## BaB2O4 (β)
Experimental results
Poisson's ratio: 0.41

## SiO2 (quartz)
Experimental results
Poisson's ratio: 0.056